| formula | bulk plasmon energy [eV], experimental |
|---|---|
| Al (characteristic loss seen in multiples) | 15 |
| Mn | 22 |
| SiN1.35 (amorphous, film, hydrogenated a-SiNx:H, about 2.6e22 H per cm3) | 22 |
| SiC (3C, 298 K) | 22 |
| ErH2 | 17 |
| C84 (fullerene solid, pi+sigma plasmon) | 25 |
| Mg (averaged over plasmon momenta, slightly above long-wavelength limit) | 11 |
| C (graphite, pi plasmon only (not pi+sigma), approximate, small-momentum limit) | 7 |
| PbTe | 14 |
| Nb (lower of two plasmon satellites) | 11 |
| RbCl (Fm-3m, NaCl structure) | 13 |
| TiN (all valence electrons, small momentum transfer) | 25 |
| Ag (screened plasma energy where real permittivity crosses zero, from optical data) | 3.8 |
| SiO2 (amorphous, film, approximate, broad peak, thermal oxide on Si(100)) | 22 |
| Al3Li (Pm-3m, δ' (L12), precipitate phase in Al alloy) | 14 |
| C60 (fullerene, collective mode of all C valence electrons) | 28 |
| Si | 17 |
| SiO2 (amorphous, film, thin film on Si(001)) | 22 |
| Si (approximate) | 16 |
| BN (hexagonal, lower-energy of two plasmon peaks) | 9 |
| InSb | 13 |
| AlAs | 16 |
| SrF2 (plasmon involving metal np band) | 31 |